Measured properties

Experiment gives P (white (yellow) phosphorus) a density of 1.84 g/cm³.
Experiments find that CeRh1.2Sn4 (phase I, primitive cubic, 298 K) has a density of 8.3 g/cm³.
Experiment gives Cu2ZnGeSe4 (tetragonal, calculated from lattice parameters) a density of 5.54 g/cm³.
Experiment gives Al23CuFe4 (Cmcm, orthorhombic) a density of 3.45 g/cm³.
Experiment gives Pb3TeO5 (powder, cubic) a density of 6.48 g/cm³.
Experiment gives KCl (sylvite) a density of 1.993 g/cm³.
Experiments find that NaLi1.5Al7.5(Si6O18)(BO3)3(OH)4 (rubellite tourmaline) has a density of 3.1 g/cm³.
Experiment gives Cu0.959Zn0.041 (300 K) a density of 8.941 g/cm³.
Experiment gives W0.25Ta0.75Se2 (R-3m, powder, CdCl2 type, X-ray density) a density of 8.79 g/cm³.
Experiment gives ReF6 (solid, below melting point) a density of 4.06 g/cm³.
Experiments find that P (yellow) has a density of 1.828 g/cm³.
Experiment gives BeO (bromellite, theoretical, from X-ray diffraction, 298 K) a density of 3.008 g/cm³.
Experiment gives U0.986Cr0.014 (β-U, tetragonal, X-ray density, 993 K) a density of 17.93 g/cm³.
Experiment gives As2O3 (arsenolite, molecular As4O6 form) a density of 3.89 g/cm³.
Experiment gives FeSi2 (ferdisilicite, tetragonal) a density of 5.05 g/cm³.
Experiment gives CaH2 (distorted PbCl2 type) a density of 1.9 g/cm³.
Experiments find that Te (273 K) has a density of 6.11 g/cm³.
Experiment gives Cu2SiTe3 a density of 5.47 g/cm³.
Experiment gives Na3HP2O7(H2O)9 (P21/c) a density of 1.78 g/cm³.
Experiments find that Mg12Si4O19(OH)2 (phase B) has a density of 3.38 g/cm³.
Experiment gives PbFe(AsO4)(OH) (Pmc21, gabrielsonite) a density of 6.67 g/cm³.
Experiments find that TlGdTe2 (R-3m, α-NaFeO2 type) has a density of 7.26 g/cm³.
Experiment gives PbB2O4 (293 K) a density of 5.6 g/cm³.
Experiments find that Li2PdF6 (P21/c, Na2SnF6 type) has a density of 4 g/cm³.
Experiments find that SiP2O7 (P21/c, AIII, monoclinic, X-ray density) has a density of 3.046 g/cm³.
Experiment gives SiO2 (amorphous, film, CVD from SiH4+O2 at 450 C, contains hydrogen) a density of 2.1 g/cm³.
Experiment gives LiAlSi4O10 (petalite) a density of 2.39 g/cm³.
Experiment gives CsGaGeSnSe6 (calculated from X-ray cell) a density of 4.864 g/cm³.
Experiment gives MnAsO3(OH)(H2O) (krautite) a density of 3.31 g/cm³.
Experiments find that V2O2(OH)3 (haggite) has a density of 3.53 g/cm³.
Experiments find that Cu2Te (hexagonal) has a density of 7.34 g/cm³.
Experiments find that Be (commercial-purity grade S-200F) has a density of 1.85 g/cm³.